Laboratory data

ZnS (P63mc, wurtzite, 298 K) was studied experimentally, and its formation enthalpy equals -193 kJ/mol.